Laboratory data

- Ni (273.2 K): thermal conductivity (measured) 0.941 W/(cm K)
- Au (1000 K): thermal conductivity (measured) 2.78 W/(cm K)
- Pt (400 K): thermal conductivity (measured) 0.722 W/(cm K)
- C (Fd-3m, diamond, synthetic type IIA, 1.0% C13, 298 K): thermal conductivity (measured) 22.6 W/(cm K)
- ThO2 (300 K): thermal conductivity (measured) 0.15 W/(cm K)
- Ti (at least 99.9% pure, 14 K): thermal conductivity (measured) 0.2 W/(cm K)
- Ge: thermal conductivity (measured) 0.65 W/(cm K)
- W (298 K): thermal conductivity (measured) 1.8 W/(cm K)